Q: What standard entropy has been measured for CaTiO3 (perovskite, 298 K)?
A: 93.722 J/(mol K).

Task: give the experimental result for MgSiO3 (I, 298.15 K).
Answer: standard entropy 67.77 J/(mol K)

Q: What standard entropy has been measured for Mn2O3 (298 K)?
A: 110.46 J/(mol K).

Q: What standard entropy has been measured for Si (cubic)?
A: 19 J/(mol K).

Task: give the experimental result for NaHSO4 (298 K).
Answer: standard entropy 113 J/(mol K)

Task: give the experimental result for BeF2 (298 K).
Answer: standard entropy 53.35 J/(mol K)

Q: What standard entropy has been measured for Ag2S (rhombic, 298.15 K)?
A: 145.6 J/(mol K).

Q: What standard entropy has been measured for NiCl2 (298 K)?
A: 97 J/(mol K).

Q: What standard entropy has been measured for Ca (298 K)?
A: 41.59 J/(mol K).

Q: What standard entropy has been measured for Ti2O3 (α, 298 K)?
A: 78.785 J/(mol K).

Task: give the experimental result for NaBO2 (298 K).
Answer: standard entropy 73.5 J/(mol K)

Task: give the experimental result for Cs2MoO4 (rhombic, 298 K).
Answer: standard entropy 248.4 J/(mol K)

Q: What standard entropy has been measured for CaI2 (298.15 K)?
A: 145.29 J/(mol K).

Q: What standard entropy has been measured for Mn3O4 (298 K)?
A: 156 J/(mol K).

Q: What standard entropy has been measured for AlPO4 (298 K)?
A: 91 J/(mol K).

Task: give the experimental result for P4 (298 K).
Answer: standard entropy 164 J/(mol K)